Task: give the experimental result for AgBr (collinear interstitialcy, for Ag, 473 to 603 K).
Answer: interstitial migration energy 0.058 eV

Task: give the experimental result for AgBr (non-collinear interstitialcy jump, for Ag).
Answer: interstitial migration energy 0.28 eV

Task: give the experimental result for Zr (P63/mmc, α (hcp), for Zr).
Answer: interstitial migration energy 0.26 eV

Task: give the experimental result for Au (average of experimental values, for Au).
Answer: interstitial migration energy 0.08 eV

Q: What interstitial migration energy has been measured for W (bcc, self-interstitial, for W)?
A: 0.05 eV.

Q: What interstitial migration energy has been measured for Ag (fcc, self-interstitial, for Ag)?
A: 0.09 eV.

Q: What interstitial migration energy has been measured for Fe (bcc, carbon interstitial jump, trace carbon, for C)?
A: 0.92 eV.

Q: What interstitial migration energy has been measured for AgCl (collinear interstitialcy jump, for Ag)?
A: 0.02 eV.

Q: What interstitial migration energy has been measured for Si (for B)?
A: 0.6 eV.

Q: What interstitial migration energy has been measured for Fe (Im-3m, α (bcc), for Fe)?
A: 0.3 eV.

Task: give the experimental result for AgCl (for Ag).
Answer: interstitial migration energy 0.05 eV

Task: give the experimental result for MnF2 (for F, along c).
Answer: interstitial migration energy 0.88 eV